Reported measurements

- TlPbAs3S6 (edenharterite, calculated from X-ray cell): density (measured) 5.13 g/cm³
- Au0.831Ag0.169: density (measured) 17.9 g/cm³
- Na4GeMo12O40(H2O)8 (P-1, α-Keggin, triclinic, X-ray density): density (measured) 3.62 g/cm³
- Hg3S2Cl2 (corderoite (α), cubic): density (measured) 6.89 g/cm³
- TlHoTe2 (monoclinic): density (measured) 7.58 g/cm³
- TeBr4 (given as specific gravity): density (measured) 4.3 g/cm³
- Mg2GeO4 (Pnma, olivine, 298 K): density (measured) 4.029 g/cm³
- Li7Si2 (Pbam): density (measured) 1.292 g/cm³